{"formula": "Ba (pressure calibration point, 298 K)", "source": "experimental", "transition pressure [kbar]": 55}
{"formula": "CaB2O4 (I (orthorhombic), to phase II, orthorhombic; treatment at 900 C, 1173 K)", "source": "experimental", "transition pressure [kbar]": 12}
{"formula": "BaTe", "source": "experimental", "transition pressure [kbar]": 49}
{"formula": "K2Hg(CN)4 (I, approximate, to phase resembling II, 298 K)", "source": "experimental", "transition pressure [kbar]": 1.5}
{"formula": "KCl (Fm-3m, NaCl type, to CsCl type)", "source": "experimental", "transition pressure [kbar]": 19.6}
{"formula": "GaSb (to high-pressure phase)", "source": "experimental", "transition pressure [kbar]": 80}
{"formula": "CaB2O4 (III (orthorhombic), to phase IV, cubic; treatment at 900 C, 1173 K)", "source": "experimental", "transition pressure [kbar]": 25}
{"formula": "K (approximate; discontinuous resistance rise, probable 4s to 3d electronic transition, 77 K)", "source": "experimental", "transition pressure [kbar]": 260}